| formula | unit cell, experimental |
|---|---|
| Cs1.67Cu1.67F6 (mixed-valence Cu(II)/Cu(III) fluoride) | a = 8.82 Å |
| MoS2 (1T) | a = 3.19 Å, c = 5.945 Å |
| LaHg2 (P6/mmm, C32) | a = 4.95 Å, c = 3.63 Å |
| Ni5P2 (powder, LT, Ni5P2 type, 298 K) | a = 6.611 Å |
| ZrO2 (cotunnite, quenched from high pressure) | a = 3.33 Å, b = 5.597 Å, c = 6.473 Å |
| PbCO3 (cerussite) | a = 5.15 Å, b = 8.47 Å, c = 6.11 Å |
| MnCl2(H2O)4 (α, P21/n setting, 298 K) | b = 9.527 Å |
| Li3NbO4 (I-43m, high-temperature form II, cubic) | a = 8.412 Å |